Laboratory data

## Ne (Fm-3m, fcc, temperature taken from companion density table, 4 K)
Experimental results
unit cell: a = 4.46 Å